[measured] ThB4 (P4/mbm, ThB4 type): thermal conductivity = 25 W/(m K)
[measured] Ca3Al2(SiO4)3 (grossular, 293 K): thermal conductivity = 5.48 W/(m K)
[measured] Si0.8Ge0.2 (Fd-3m, diamond, 298 K): thermal conductivity = 4 W/(m K)
[measured] Si3N4 (ceramic, 1273 K): thermal conductivity = 6.28 W/(m K)
[measured] S (amorphous, 173.2 K): thermal conductivity = 0.18 W/(m K)
[measured] Fe (polycrystal, annealed, 298 K): thermal conductivity = 80 W/(m K)
[measured] Ni0.78Cr0.22 (approximate, composition from weight percent, 373 K): thermal conductivity = 14 W/(m K)
[measured] CuInSe2 (298 K): thermal conductivity = 3.7 W/(m K)